Measurements on CuFeO2 (R-3m, delafossite, for Fe-O) yield a bond length of 2.033 Å.
Measurements on Li15Cr2N9 (P4/ncc, fluorite-derived, mean over 4 neighbours, for Cr-N) yield a bond length of 1.77 Å.
Measurements on NaBH4 (for H-B) yield a bond length of 1.25 Å.
Measurements on Zr (Im-3m, β, bcc, high-temperature phase, 867 C, for Zr-Zr) yield a bond length of 3.132 Å.
By experiment, one obtains for MnF2 (rutile type, other two of the six M-X bonds, for Mn-F) a bond length of 2.104 Å.
By experiment, one obtains for Cd3(Co(CN)6)2 (for C-N) a bond length of 1.13 Å.
By experiment, one obtains for CrTe (P63/mmc, NiAs type, for Cr-Te) a bond length of 2.77 Å.
Measurements on Se (P21/c, γ monoclinic (Se8 rings), average, for Se-Se) yield a bond length of 2.334 Å.
Measurements on CuSiO3 (chain silicate, in CuO4 square plane, for Cu-O) yield a bond length of 1.9413 Å.
By experiment, one obtains for MnZrF6(H2O)5 (average, A-site (shared-edge) F of ZrF8 dodecahedron, for Zr-F) a bond length of 2.21 Å.
Measurements on Be3Al2Si6O18 (P6/mcc, beryl, for Be-O) yield a bond length of 1.653 Å.
Measurements on AgSCN (for Ag-S) yield a bond length of 2.428 Å.